{"formula": "KAlSi2O6 (leucite, specific gravity of natural mineral)", "source": "measured", "density [g/cm³]": 2.5}
{"formula": "Ca2Cu(UO2)(CO3)4(H2O)6 (P21, voglite)", "source": "measured", "density [g/cm³]": 3.1}
{"formula": "CaSO4 (anhydrite)", "source": "measured", "density [g/cm³]": 3}
{"formula": "Ni5Fe4S8 (Fm-3m, pentlandite, X-ray density)", "source": "measured", "density [g/cm³]": 5.1}
{"formula": "Be3Al2Si6O18 (beryl)", "source": "measured", "density [g/cm³]": 2.7}
{"formula": "Al2SiO4F2 (topaz, white/blue gem)", "source": "measured", "density [g/cm³]": 3.6}
{"formula": "Au (cast, 288 to 293 K)", "source": "measured", "density [g/cm³]": 19}
{"formula": "La (Im-3m, bcc)", "source": "measured", "density [g/cm³]": 6}
{"formula": "Na2SO4(H2O)10 (P21/c, mirabilite, specific gravity)", "source": "measured", "density [g/cm³]": 1.5}
{"formula": "KrF2 (solid, tetragonal, calculated from lattice constants)", "source": "measured", "density [g/cm³]": 3.2}
{"formula": "KCa4B22O32(OH)10Cl(H2O)4 (P1, volkovskite, measured specific gravity)", "source": "measured", "density [g/cm³]": 2.3}
{"formula": "Ca3Al2Si3O12 (Ia-3d, grossular garnet)", "source": "measured", "density [g/cm³]": 3.6}